According to lab measurements, Fe14Y2B has a Curie temperature of 566 K. According to lab measurements, GdNiIn (listed as T_C or temperature of peak magnetocaloric effect) has a Curie temperature of 94 K. In the laboratory, BaFe15.86Co2.14O24.86F2.14 (W-type hexaferrite) shows a Curie temperature of 701 K. According to lab measurements, GdCo2 (Fd-3m, C15 Laves (MgCu2 type)) has a Curie temperature of 404 K. According to lab measurements, La0.65Ca0.3Ag0.05MnO3 (Pnma, polycrystal, orthorhombic perovskite, in 50 mT) has a Curie temperature of 254 K. According to lab measurements, GdRuSi has a Curie temperature of 78.3 K. In the laboratory, GdCo3B2 shows a Curie temperature of 56 K. According to lab measurements, Zr0.7Nb0.3Fe2 (approximate) has a Curie temperature of 327 K. According to lab measurements, La0.74Pb0.26MnO3 (second of two determination methods) has a Curie temperature of 318.5 K. In the laboratory, Cr2S3 (rhombohedral) shows a Curie temperature of 120 K. In the laboratory, Gd5Ge2Si1.54Sn0.46 (first-order magneto-structural transition) shows a Curie temperature of 218.4 K. According to lab measurements, CrO2 has a Curie temperature of 400 K. According to lab measurements, CuFe5O8 has a Curie temperature of 630 K. In the laboratory, Co5(OH)8(H2O)2(NO3)2 (broad transition, possible minor magnetic impurity phase) shows a Curie temperature of 30 K. According to lab measurements, Co0.0191Pd0.9809 (mean of Gaussian distribution of Curie temperatures) has a Curie temperature of 87 K. According to lab measurements, Fe2O3 (γ) has a Curie temperature of 973 K.